Experimental results

Task: give the experimental result for FeTiNdO5 (Pbam).
Answer: magnetic order antiferromagnetic

Q: What magnetic order has been measured for Pt2MnAl (L21, some L10 also present)?
A: antiferromagnetic.

Q: What magnetic order has been measured for NdFe0.5V0.5O3 (G-type)?
A: antiferromagnetic.

Q: What magnetic order has been measured for YCrO3 (canted)?
A: antiferromagnetic.

Task: give the experimental result for CeB6 (coexisting with quadrupolar ordering).
Answer: magnetic order antiferromagnetic

Q: What magnetic order has been measured for CoPt (P4/mmm, L1_0, chemically ordered)?
A: ferromagnetic.

Q: What magnetic order has been measured for Fe0.5VS2?
A: antiferromagnetic.

Task: give the experimental result for HoMnO3 (orthorhombic perovskite, collinear E-type).
Answer: magnetic order antiferromagnetic